Values from experiment

Task: give the experimental result for Nb3Si (Pm-3n, A15).
Answer: superconducting temperature 9.2 K